{"formula": "V3Si (cubic, 298 K)", "source": "measured", "linear thermal expansion coefficient [10⁻⁶/K]": 8.54}
{"formula": "Al2TiO5 (orthorhombic, along b, 298 to 1273 K)", "source": "measured", "linear thermal expansion coefficient [10⁻⁶/K]": 11.9}
{"formula": "MgAl2O4 (Fd-3m, spinel)", "source": "measured", "linear thermal expansion coefficient [10⁻⁶/K]": 7.4}
{"formula": "RbCl (293 K)", "source": "measured", "linear thermal expansion coefficient [10⁻⁶/K]": 36}
{"formula": "KBr (75 K)", "source": "measured", "linear thermal expansion coefficient [10⁻⁶/K]": 25}
{"formula": "CaZr4P6O24 (along a)", "source": "measured", "linear thermal expansion coefficient [10⁻⁶/K]": -5.1}
{"formula": "Y2(MoO4)3 (orthorhombic, along a, 298 to 1073 K)", "source": "measured", "linear thermal expansion coefficient [10⁻⁶/K]": -11.69}
{"formula": "Pd (mean from room temperature to an upper limit between 100 and 390 C)", "source": "measured", "linear thermal expansion coefficient [10⁻⁶/K]": 11.7}
{"formula": "SiO2 (amorphous, 400 K)", "source": "measured", "linear thermal expansion coefficient [10⁻⁶/K]": 0.56}
{"formula": "Gd2O3 (monoclinic, mean)", "source": "measured", "linear thermal expansion coefficient [10⁻⁶/K]": 10.5}
{"formula": "Er (averaged over directions, 600 K)", "source": "measured", "linear thermal expansion coefficient [10⁻⁶/K]": 10.7}
{"formula": "Cr2O3 (mean)", "source": "measured", "linear thermal expansion coefficient [10⁻⁶/K]": 7.3}
{"formula": "Cu (oxygen-free copper, 99.92% min, 273 to 373 K)", "source": "measured", "linear thermal expansion coefficient [10⁻⁶/K]": 17.6}
{"formula": "Li (Im-3m, bcc, 295 K)", "source": "measured", "linear thermal expansion coefficient [10⁻⁶/K]": 45}
{"formula": "Ho (in the basal plane, 600 K)", "source": "measured", "linear thermal expansion coefficient [10⁻⁶/K]": 5}
{"formula": "Dy2O3 (Ia-3, cubic, Mn2O3 type)", "source": "measured", "linear thermal expansion coefficient [10⁻⁶/K]": 7.74}
{"formula": "ZnS (173 K)", "source": "measured", "linear thermal expansion coefficient [10⁻⁶/K]": 4.6}
{"formula": "Mo (99.95% pure, 273 K)", "source": "measured", "linear thermal expansion coefficient [10⁻⁶/K]": 5.09}
{"formula": "Sc", "source": "measured", "linear thermal expansion coefficient [10⁻⁶/K]": 10}
{"formula": "LiCaAlF6 (P-31c, Cr-doped, along c, 298 K)", "source": "measured", "linear thermal expansion coefficient [10⁻⁶/K]": 4}
{"formula": "GaN (along a)", "source": "measured", "linear thermal expansion coefficient [10⁻⁶/K]": 5.11}
{"formula": "Mo (298 to 373 K)", "source": "measured", "linear thermal expansion coefficient [10⁻⁶/K]": 5.49}
{"formula": "Eu (bcc)", "source": "measured", "linear thermal expansion coefficient [10⁻⁶/K]": 35}
{"formula": "CuInSe2 (I-42d, chalcopyrite, along a, 298 K)", "source": "measured", "linear thermal expansion coefficient [10⁻⁶/K]": 11.23}